Laboratory data

[measured] Be2C (cubic, 293 K): thermal conductivity = 21 W/(m K)
[measured] Ge2Sb2Se4Te (film, crystalline phase): thermal conductivity = 0.43 W/(m K)
[measured] Bi0.975Cu0.975SeO (total, Bi/Cu dual vacancies, 750 K): thermal conductivity = 0.37 W/(m K)
[measured] TiO2 (ceramic, sintered, 1273 K): thermal conductivity = 3.3 W/(m K)